Some typical values of the bandgap are 1.6 eV for CdCr₂S₄ and 2.06 eV for Y₄GaSbS₉.